(Fe0.70Mn0.30)75P16B6Al3 (amorphous) was studied experimentally, and its spin-wave stiffness equals 9 meV Å².
As measured, Fe0.67Co0.33Ti is found to have a spin-wave stiffness of 132 meV Å².
Co (P63/mmc, hcp) was studied experimentally, and its spin-wave stiffness equals 510 meV Å².
Fe75P15C10 (amorphous) was studied experimentally, and its spin-wave stiffness equals 120 meV Å².
Ni was studied experimentally, and its spin-wave stiffness equals 555 meV Å².
As measured, CoS2 (Pa-3, pyrite, along [111], 78 K) is found to have a spin-wave stiffness of 118 meV Å².
Fe0.4Ni0.6 (293 K) was studied experimentally, and its spin-wave stiffness equals 235 meV Å².
As measured, Co2MnAl (Pm-3m, film, B2, 298 K) is found to have a spin-wave stiffness of 190 meV Å².